| formula | unit cell, experimental |
|---|---|
| Ti3Al (P63/mmc, DO19) | a = 5.78 Å, c = 4.63 Å |
| B4C | a = 5.6 Å, c = 12.07 Å |
| PtO2 (P-3m1, powder, α, CdI2 type) | a = 3.1 Å, c = 4.16 Å |
| Fe8O8(OH)6SO4 (schwertmannite, poorly crystalline, hydrated, variable sulfate) | a = 10.66 Å, c = 6.04 Å |
| ZnGa2Se4 (tetragonal) | c = 10.97 Å |
| Cu2ZnSnS4 (tetragonal) | a = 5.44 Å |
| Al0.58Li0.32MnO2(OH)2 (lithiophorite, monoclinic) | a = 5.06 Å, b = 2.92 Å, c = 9.55 Å |
| V2AlC (MAX phase) | a = 2.91 Å, c = 13.1 Å |
| HfCoSi (Co2Si type) | a = 6.37 Å, b = 3.83 Å, c = 7.08 Å |
| Th3Ge2 (P4/mbm, tetragonal) | a = 7.97 Å, c = 4.17 Å |
| SmFeAsO (bulk reference value) | c = 8.5 Å |
| Ba3Zn0.5Co0.5NbTaO9 (ceramic, perovskite) | a = 5.78 Å, c = 7.09 Å |
| ZrH2 (tetragonal) | a = 4.97 Å, c = 4.45 Å |
| Pu (β, I2/m cell, high-temperature phase, above 125 C) | a = 9.28 Å, b = 10.46 Å, c = 7.86 Å |
| NbN0.07O0.07 (bcc) | a = 3.3 Å |
| Fe7S8 (pyrrhotite 4M) | c = 22.88 Å |